Measured properties

## TlOH (monoclinic)
Experimental results
density: 7.45 g/cm³

## Cu (99.9% commercial copper)
Experimental results
density: 8.91 g/cm³

## Ca2(UO2)3O2(PO4)2(H2O)7 (Pbca, phurcalite)
Experimental results
density: 4.22 g/cm³

## In(OH)3 (dzhalindite, cubic)
Experimental results
density: 4.45 g/cm³

## Fe2SiO4 (Pnma, fayalite, average of four dynamical data sets, 298 K)
Experimental results
density: 4.393 g/cm³

## CeO2 (approximate)
Experimental results
density: 7.3 g/cm³

## Ag3AsS3 (trigonal)
Experimental results
density: 5.49 g/cm³

## Te (approximate value)
Experimental results
density: 6.2 g/cm³

## Ca4.306Mn1.130Fe0.559Al0.024Si5.985O18 (bustamite)
Experimental results
density: 3.133 g/cm³

## MgAlPO5 (β, monoclinic, calculated from X-ray cell, 823 K)
Experimental results
density: 2.743 g/cm³

## Ga41V8 (R-3)
Experimental results
density: 6.49 g/cm³

## AlBeSiO4(OH) (P21/c, euclase)
Experimental results
density: 3.1 g/cm³

## BN (hexagonal, printed as relative density)
Experimental results
density: 2.25 g/cm³

## CuTi2(PO4)2O2 (P21/c, powder, α, calculated from X-ray cell)
Experimental results
density: 3.729 g/cm³

## Cu2In2SiS6 (monoclinic)
Experimental results
density: 4.2342 g/cm³

## V0.800Cr0.147Ti0.053 (V-15Cr-5Ti by weight)
Experimental results
density: 6.16 g/cm³

## Y3Al5O12
Experimental results
density: 4.544 g/cm³

## As (grey, X-ray density)
Experimental results
density: 5.727 g/cm³

## Al6(PO4)2(PO3OH)2(OH)8(H2O)4 (planerite, triclinic)
Experimental results
density: 2.68 g/cm³

## RbHSO4 (rhombic, 289 K)
Experimental results
density: 2.892 g/cm³

## Cu3As
Experimental results
density: 8 g/cm³

## HgTe (298 K)
Experimental results
density: 8.08 g/cm³

## C60 (fcc fullerene, molecular crystal of C60)
Experimental results
density: 1.7 g/cm³

## K5(UO2)2F9 (triclinic, 293 K)
Experimental results
density: 4.379 g/cm³

## InTe (423 K)
Experimental results
density: 6.007 g/cm³

## As2O3 (Fd-3m, arsenolite, 298 K)
Experimental results
density: 3.865 g/cm³

## BeCl2 (298 K)
Experimental results
density: 1.899 g/cm³

## NiP2
Experimental results
density: 4.576 g/cm³

## Mg(H2PO2)2(H2O)6
Experimental results
density: 1.6 g/cm³

## FeS2 (Pnnm, marcasite, specific gravity of mineral, 298 K)
Experimental results
density: 4.887 g/cm³

## Yb3O4Br (orthorhombic)
Experimental results
density: 8.367 g/cm³

## Pd5Pu3 (Cmcm, orthorhombic, X-ray density)
Experimental results
density: 12.98 g/cm³